Values from experiment

Task: give the experimental result for Si3N4 (ceramic, engineering ceramic).
Answer: Young's modulus 330 GPa

Q: What Young's modulus has been measured for Zn (hexagonal, computed from single-crystal elastic constants, along c)?
A: 35.4 GPa.

Q: What Young's modulus has been measured for ZrO2 (ceramic, sintered body, density not fully theoretical, 1273 K)?
A: 111.8 GPa.

Q: What Young's modulus has been measured for MgAl2O4 (Fd-3m, ceramic, spinel, hot-pressed, fine-grained (2 to 15 microns), maximum value)?
A: 241 GPa.